- Cs3Sb (film, p-type, approximate value, Hall): hole mobility (lab-measured) 10 cm²/(V s)
- TlInSe2: hole mobility (lab-measured) 450 cm²/(V s)
- Cd4Sb3 (β): hole mobility (lab-measured) 900 cm²/(V s)
- Ge (low-field): hole mobility (lab-measured) 1900 cm²/(V s)
- Hg0.75Cd0.25Te (film, 1.6e+16 carriers per cm³, p-type, As-doped, MOCVD layer, Hall, 77 K): hole mobility (lab-measured) 346 cm²/(V s)
- PbTe (1.2e+19 carriers per cm³, p-type, Au-doped 1.2e-2 at.%, Hall, 300 K): hole mobility (lab-measured) 450 cm²/(V s)
- GaSb (2.4e+17 carriers per cm³, undoped, p-type, Hall, 300 K): hole mobility (lab-measured) 500 cm²/(V s)
- AlSb (F-43m, cubic ZnS, heavy holes, 300 K): hole mobility (lab-measured) 420 cm²/(V s)
- C (diamond, Hall, 600 K): hole mobility (lab-measured) 250 cm²/(V s)
- PtSb2 (1.3e+18 carriers per cm³, p-type, Te doped, Hall, 77 K): hole mobility (lab-measured) 610 cm²/(V s)
- GaN (film, p-type, Mg-doped, MOCVD, thermally annealed in nitrogen, 298 K): hole mobility (lab-measured) 10 cm²/(V s)
- Ge (Fd-3m, diamond, 300 K): hole mobility (lab-measured) 2000 cm²/(V s)
- Cu1.8Se (film, 2e+21 carriers per cm³, p-type, Hall): hole mobility (lab-measured) 10 cm²/(V s)
- Pb0.976Eu0.024Se (film, 2.9e+17 carriers per cm³, p-type, epilayer on BaF2, Se enriched, Hall coefficient at 1 T, Hall, 300 K): hole mobility (lab-measured) 210 cm²/(V s)
- CdTe (cubic, 300 K): hole mobility (lab-measured) 65 cm²/(V s)
- InP (F-43m, zincblende, low doping, 298 K): hole mobility (lab-measured) 150 cm²/(V s)
- Cu2O (1e+16 carriers per cm³, p-type, Hall): hole mobility (lab-measured) 30 cm²/(V s)
- Cu2In4Te7 (F-43m, 7.3e+15 carriers per cm³, sphalerite, Hall, 300 K): hole mobility (lab-measured) 0.27 cm²/(V s)
- GaN (wurtzite, Mg-doped, low hole concentration): hole mobility (lab-measured) 15 cm²/(V s)
- ZnSe (film, 1.3e+17 carriers per cm³, p-type, N-doped epilayer, Hall, 293 K): hole mobility (lab-measured) 38.5 cm²/(V s)
- Ga0.5In0.5P (1e+18 carriers per cm³, p-type, Zn-doped, 300 K): hole mobility (lab-measured) 40 cm²/(V s)
- AlAs (291 K): hole mobility (lab-measured) 200 cm²/(V s)
- CdTe (2.5e+15 carriers per cm³, p-type, vapour-grown, 80 ohm cm, 290 K): hole mobility (lab-measured) 35 cm²/(V s)
- GaAs (film, 8.6e+18 carriers per cm³, p-type, Zn-doped, 1.0 um (111) heteroepitaxial film on sapphire, in the basal plane): hole mobility (lab-measured) 91 cm²/(V s)